Experimental results

compound	Young's modulus (measured) [GPa]
Ni (commercially pure, cold drawn)	214
Mn (α, complex cubic)	200